Reported measurements

[lab-measured] Cu (polycrystal, hard-drawn wire): Young's modulus = 123 GPa
[lab-measured] Th0.977Ca0.023O1.977 (ceramic, ThO2 + 0.5 wt% CaO, sintered, 773 K): Young's modulus = 222 GPa
[lab-measured] W (metal fibre): Young's modulus = 407 GPa
[lab-measured] GaP (derived from single-crystal elastic constants, along [111]): Young's modulus = 167 GPa
[lab-measured] Cu (minimum over directions, along [100]): Young's modulus = 67 GPa
[lab-measured] Pd (Fm-3m, fcc): Young's modulus = 121 GPa
[lab-measured] Mg2B2O5 (whisker, along its axis): Young's modulus = 265 GPa
[lab-measured] BaTiO3: Young's modulus = 123 GPa
[lab-measured] ZrSiO4 (zircon, approximate): Young's modulus = 172 GPa
[lab-measured] Si (film, polysilicon, 2.0 um thick): Young's modulus = 137 GPa
[lab-measured] SiO2 (amorphous, fused quartz): Young's modulus = 73 GPa
[lab-measured] ZnSe (CVD material): Young's modulus = 70 GPa